Laboratory data

formula & method & electron mass [m_e] \\
\hline
PbTe (transverse, 300 K) & experiment & 0.034 \\
InAs (F-43m, zincblende, low temperature) & experiment & 0.023 \\
GaP (single averaged value, three minima) & experiment & 0.58 \\
Ge (density-of-states, all valleys, 300 K) & experiment & 0.56 \\
HgSe (density-of-states) & experiment & 0.03 \\
GaAs (conduction band minimum at Gamma) & experiment & 0.0665 \\
ZnO (bare mass, nearly isotropic) & experiment & 0.23 \\
GaSb (F-43m, zincblende, Gamma minimum, 2 K) & experiment & 0.039 \\
InAs (bulk) & experiment & 0.023 \\
Cd3As2 (amorphous, film, 1.8e+18 carriers per cm³, cyclotron mass, low temperature) & experiment & 0.05 \\
CdSe (zincblende and wurtzite not distinguished, 300 K) & experiment & 0.13 \\
GaP (average mass, 298 K) & experiment & 0.35 \\